Reported measurements

Experiments find that Sm2Ba0.5Sr0.5ZnO5 (ceramic, microwave frequency) has a static permittivity of 25. Experiments find that Ba36Ca2Y15Nb19O108 (ceramic, at 8.1 GHz) has a static permittivity of 39. Experiments find that CdS (hexagonal (6mm), unclamped, in the basal plane) has a static permittivity of 9.3. Experiment gives CaF2 (cubic) a static permittivity of 6.8. Experiments find that PbZrO3 (ceramic, 323 K) has a static permittivity of 130. Experiment gives (Mg0.95Co0.05)2TiO4 (ceramic, microwave frequency) a static permittivity of 16. Experiment gives TiO2 (rutile, at 5.5 GHz, along c, 299 K) a static permittivity of 163. Experiments find that La(Co0.5Ti0.5)O3 (ceramic, at 10 GHz) has a static permittivity of 30.